## BaTiO3 (amorphous, film, quasi-amorphous polar film under compressive stress)
Measured results
elastic constant C44: 41 GPa

## C (graphite)
Measured results
elastic constant C44: 4.95 GPa

## KCl (500 K)
Measured results
elastic constant C44: 6.11 GPa

## GaSb (adiabatic, 298 K)
Measured results
elastic constant C44: 44.8 GPa

## Mg (P63/mmc, hcp, 298 K)
Measured results
elastic constant C44: 16.8 GPa

## Zn (hexagonal, adiabatic, 295 K)
Measured results
elastic constant C44: 38.79 GPa

## KMnF3 (cubic)
Measured results
elastic constant C44: 25.6 GPa

## LiTaO3 (293 K)
Measured results
elastic constant C44: 94.3 GPa

## Sn (Fd-3m, gray tin (α))
Measured results
elastic constant C44: 36 GPa

## Cu (adiabatic, 293 K)
Measured results
elastic constant C44: 75.11 GPa

## CaF2 (295.5 K)
Measured results
elastic constant C44: 33.8 GPa

## Fe (Im-3m, bcc)
Measured results
elastic constant C44: 117 GPa

## Cu0.77Zn0.23 (α)
Measured results
elastic constant C44: 71.3 GPa

## ZnAl2O4 (Fd-3m, spinel, 298 K)
Measured results
elastic constant C44: 139 GPa

## MgAl2O4 (spinel)
Measured results
elastic constant C44: 153 GPa

## Ta0.96Nb0.04 (Im-3m, bcc, 300 K)
Measured results
elastic constant C44: 80.1 GPa